The energy gap in Si6O3H6 amounts to approximately 2.6 eV. Rhenium disilicide (ReSi2) is known to have an energy gap of about 0.13 eV.